Measured properties

| composition | reflectance [%], measured |
|---|---|
| Pt (film, at 10000 nm) | 96.2 |
| Bi4TeS2 (R-3m, at 700 nm, joséite, R2, higher of two polarisations, natural mineral) | 61.1 |
| Cu (film, at 400 nm, freshly evaporated) | 47.5 |
| NH4Cl (at 94000 nm, solid, residual-ray band) | 26.3 |
| Se (P3121, at 580 nm, trigonal, in the basal plane) | 25.6 |
| Ir (natural mineral, in air) | 82.1 |
| Ir (at 450 nm) | 64 |
| Te (at 600 nm) | 49 |
| RuS2 (Pa-3, at 640 nm, laurite) | 37.5 |
| GaP (at 24000 nm, polished surface) | 6 |
| Cu (at 450 nm) | 53 |
| Ge (at 91165 nm) | 36.1 |
| Ag8SbTe2S3 (at 580 nm, benleonardite, R2, polished section, As-bearing natural sample) | 30.7 |
| Au (film, at 1000 nm) | 98.2 |
| Mg2Sn (at 51800 nm, reststrahlen peak maximum, 298 K) | 87 |
| CoAsS (at 600 nm, cobaltite, natural mineral, mean value, unpolarised light) | 52.5 |
| Pb10Ag3Sb11S28 (Pnma, at 580 nm, owyheeite, R1, lower of two polarisations) | 37.4 |
| Ag8GeS6 (at 400 nm, argyrodite, orthorhombic, natural mineral, may contain Sn) | 29.6 |
| Sb (at 2000 nm) | 60 |
| CaWO4 (I41/a, at 600 nm, scheelite, unpolarised, mean over many measurements of natural mineral) | 11.4 |
| PbS (Fm-3m, at 650 nm, galena) | 41.7 |
| SiO2 (at 500 nm, mainly polished surfaces, 298 K) | 4 |
| AgFe2S3 (Pmmn, at 580 nm, argentopyrite, R1, lower reflectance of anisotropic section) | 28 |
| FeIn2S4 (at 658 nm, indite) | 26.8 |
| Au (at 1060 nm, 298 K) | 98 |
| SiC (at 248 nm) | 27.2 |
| Au2.89Ag0.29Hg1.99 (P63/mmc, at 656 nm, weishanite) | 68.6 |
| Au (film, at 10000 nm, freshly evaporated mirror coating, normal incidence) | 99.4 |
| Pt (film, at 441 nm, electrodeposited) | 58.4 |
| Tl2S (R-3, at 470 nm, carlinite, R1, lower of the bireflectance pair) | 39.6 |
| Au (film, at 8000 nm, evaporated film) | 98.4 |
| C (P63/mmc, at 540 nm, graphite, maximum) | 20 |